Laboratory data

[experimental] Fe (α, bcc, from single-crystal elastic constants): bulk modulus = 169 GPa
[experimental] TiO2 (tetragonal, adiabatic): bulk modulus = 210 GPa
[experimental] Pb: bulk modulus = 43 GPa
[experimental] Al2O3 (R-3c, corundum): bulk modulus = 250 GPa
[experimental] WC: bulk modulus = 410 GPa
[experimental] Nb (isothermal, 298 K): bulk modulus = 169 GPa
[experimental] Zr: bulk modulus = 103 GPa
[experimental] NH4H2PO4 (tetragonal, Reuss value from single-crystal elastic constants, 298 K): bulk modulus = 28 GPa
[experimental] Rb6.15Si46 (298 K): bulk modulus = 59 GPa
[experimental] K0.5Rb0.5Cl (Fm-3m, rock salt, adiabatic, from single-crystal constants, 300 K): bulk modulus = 17 GPa
[experimental] Fe2SiO4 (spinel, isothermal): bulk modulus = 197 GPa
[experimental] Fe (from single-crystal elastic constants, 623 K): bulk modulus = 153 GPa
[experimental] BP (diamond-like): bulk modulus = 174 GPa
[experimental] K0.7Na0.3AlSi3O8 (hollandite-I (liebermannite), K' fixed at 4, 298 K): bulk modulus = 214 GPa
[experimental] BN (F-43m, zinc blende, 300 K): bulk modulus = 400 GPa
[experimental] Ca3Cr2Si3O12 (Ia-3d, uvarovite, garnet, adiabatic, 298 K): bulk modulus = 162 GPa
[experimental] LiH (adiabatic, 7Li isotope, 0 K): bulk modulus = 33 GPa
[experimental] KI (from single-crystal elastic constants, 298 K): bulk modulus = 12 GPa
[experimental] NaAlSi3O8 (P-1, low albite): bulk modulus = 55 GPa
[experimental] HgTe (F-43m, zincblende, low-temperature limit): bulk modulus = 48 GPa
[experimental] AgInS2 (I-42d, chalcopyrite): bulk modulus = 54 GPa
[experimental] Pb (approximate): bulk modulus = 50 GPa
[experimental] Fe1.96Mg0.66Mn0.33Ca0.09Al1.96Si3O12 (garnet, adiabatic, 298 K): bulk modulus = 177 GPa
[experimental] Ca3Al2(SiO4)3 (grossular garnet, adiabatic, 300 K): bulk modulus = 168 GPa